Reported measurements

Measurements on Pm (P63/mmc, polycrystal, dhcp, approximate, 147Pm containing about 2% 147Sm) yield a Curie temperature of 98 K.
By experiment, one obtains for Li0.1Mn0.9Se (ferromagnetic only above 71 K transition) a Curie temperature of 110 K.
By experiment, one obtains for Dy (hcp) a Curie temperature of 87 K.
Measurements on ErRh4B4 (polycrystal, reentrant transition to ferromagnetic normal state) yield a Curie temperature of 0.96 K.